compound, source, diffusion coefficient [cm²/s]
"ZnWO4 (for Cd, 1223 K)", measured, 1.6e-10
"La0.90Sr0.10MnO3 (perovskite, tracer D*, pO2 1 atm, for O, 1273 K)", measured, 4.78e-12
"Fe (fcc, for B, 1183 K)", measured, 6.1e-07
"SiO2 (amorphous, for Ar, 1273 K)", measured, 1.4e-09
"Cu2S (for Cu, 323 K)", measured, 1.1e-10
"AgSbS2 (for Sb, 673 K)", measured, 2.9e-11
"AgBr (0-0.1 mol% Cd, for Cd, 572 K)", measured, 1.3e-08
"Pr (polycrystal, β, for Co, 1151 K)", measured, 5e-05
"GaN (Mg+N implanted, 1000 C pre-anneal then gyrotron, 500 nm below Matano plane, for Mg, 1773 K)", measured, 5.9e-14
"Ge (for Ga, 1048 K)", measured, 4.5e-14
"W2C (for C, 2673 K)", measured, 5e-06
"Zn (at 0.90 of melting temperature, for Zn)", measured, 2.2e-09